## AlMgB14
Measured results
shear modulus: 160 GPa